Reported measurements

Measurements on Cr yield a melting point of 1930 °C. Measurements on Pb2SO5 (congruent) yield a melting point of 960 °C. By experiment, one obtains for PoCl4 (in chlorine gas) a melting point of 300 °C. Measurements on NbC (Fm-3m, NaCl type) yield a melting point of 3500 °C.